Measurements on Se (β, red monoclinic, 298 K) yield a unit cell of a = 12.76 Å, b = 8.06 Å, c = 9.27 Å. By experiment, one obtains for YRh4B4 (P42/nmc, CeCo4B4 type) a unit cell of a = 5.308 Å, c = 7.403 Å. By experiment, one obtains for MoB2 (P6/mmm, AlB2 type) a unit cell of a = 3.037 Å, c = 3.058 Å. By experiment, one obtains for CsCaF3 (Pm-3m, powder, cubic perovskite) a unit cell of a = 4.523 Å.